- Pu3Si2 (tetragonal): unit cell (experimental) a = 7.51 Å, c = 4.06 Å
- Zn8S2Be6Si6O24 (P-43n, genthelvite): unit cell (experimental) a = 8.12 Å
- Ti2AlN (hexagonal H phase, 298 K): unit cell (experimental) a = 2.99 Å, c = 13.61 Å
- Y15C19 (Sc15C19 type): unit cell (experimental) a = 7.94 Å, c = 15.88 Å
- PtF4 (monoclinic): unit cell (experimental) a = 6.68 Å, b = 6.68 Å, c = 5.71 Å
- CuAgGeSe3 (powder, monoclinic, 298 K): unit cell (experimental) a = 6.78 Å, b = 11.9 Å, c = 6.77 Å
- CsCuCl3 (β, hexagonal, 400 K): unit cell (experimental) a = 7.24 Å, c = 18.24 Å
- LuOBr: unit cell (experimental) a = 3.77 Å, c = 8.39 Å
- ThFe2Ge2 (I4/mmm, powder, ThCr2Si2 type): unit cell (experimental) a = 4.1 Å, c = 10.17 Å
- CaNdAlO4 (I4/mmm, K2NiF4 type): unit cell (experimental) a = 3.68 Å, c = 12.15 Å
- PbO (red, tetragonal): unit cell (experimental) a = 3.97 Å, c = 5.01 Å
- MgSiO3 (enstatite): unit cell (experimental) a = 8.83 Å, b = 18.23 Å, c = 5.19 Å